Laboratory data

[experimental] Ce(CO3)F (bastnaesite): unit cell = a = 7.1 Å, c = 9.78 Å
[experimental] KHoP4O12 (α): unit cell = a = 7.19 Å, b = 8.3 Å, c = 7.87 Å
[experimental] Fe0.099Mg0.9O (Fm-3m, rock-salt, Fe3+ 0.002 per formula unit): unit cell = a = 4.22 Å
[experimental] NaMnF3 (GdFeO3 type): unit cell = a = 5.55 Å, b = 5.75 Å, c = 8.01 Å
[experimental] TlI3 (orthorhombic): unit cell = a = 6.4 Å, b = 9.42 Å, c = 10.58 Å
[experimental] ErTiO3 (powder, orthorhombic, Pbnm, 298 K): unit cell = a = 5.29 Å, b = 5.65 Å, c = 7.59 Å
[experimental] C48SbCl5 (stage 4 graphite intercalation compound, c-axis identity period (layer repeat)): unit cell = c = 19.42 Å
[experimental] MnMoO4 (α): unit cell = c = 7.14 Å